Measured properties

compound & method & unit cell \\
\hline
Mg2SiO4 (forsterite, Pmcn setting) & experiment & a = 5.99 Å, b = 4.77 Å, c = 10.26 Å \\
Y (P63/mmc, A3) & experiment & a = 3.64 Å, c = 5.76 Å \\
FeMoO4 (high-pressure modification (triclinically distorted NiWO4 type), triclinic reduced cell) & experiment & a = 4.94 Å, b = 5.7 Å, c = 4.71 Å \\
PbIn2 (I4/mmm, A6, disordered, face-centred tetragonal cell) & experiment & a = 4.85 Å, c = 4.51 Å \\
Al13Co4 (τ3-Al13Co4, primitive monoclinic, nanodomains intergrown with τ2 phase) & experiment & a = 64 Å, b = 8.1 Å, c = 52 Å \\
Sr(Mn0.5Mo0.5)O3 (perovskite, (NH4)3FeF6 type) & experiment & a = 7.98 Å \\
NiTi (Pm-3m, B2, 298 K) & experiment & a = 3.02 Å \\
PdCu3 (P4mm, nielsenite, tetragonal) & experiment & a = 3.71 Å, c = 25.62 Å \\